[measured] SiO2 (quartz, 298 K): heat capacity = 44.45 J/(mol K)
[measured] Mg2SiO4 (Pnma, forsterite, 300 K): heat capacity = 119 J/(mol K)
[measured] NbC (Fm-3m, ceramic, NaCl type, 293 K): heat capacity = 37.35 J/(mol K)
[measured] Be (alpha (hcp), 298.15 K): heat capacity = 16.38 J/(mol K)
[measured] BeO (ceramic, hexagonal, 99.5% pure): heat capacity = 25.8 J/(mol K)
[measured] U3O5F8 (298.15 K): heat capacity = 304.1 J/(mol K)
[measured] Ag (approximate value, 294 K): heat capacity = 25.3 J/(mol K)
[measured] Nb (273 K): heat capacity = 25.02 J/(mol K)
[measured] B (mean over 0 to 100 C, 273 to 373 K): heat capacity = 14.1 J/(mol K)
[measured] Sr2SiO4 (298 K): heat capacity = 143.3 J/(mol K)
[measured] BaCO3 (witherite, 298 K): heat capacity = 86 J/(mol K)
[measured] CeS (298 K): heat capacity = 50 J/(mol K)
[measured] ZrO2 (273 to 373 K): heat capacity = 55.47 J/(mol K)
[measured] Cu (oxygen-free high conductivity copper, 300 K): heat capacity = 24.4 J/(mol K)
[measured] Sb: heat capacity = 25.13 J/(mol K)
[measured] ZrN (298 K): heat capacity = 40.27 J/(mol K)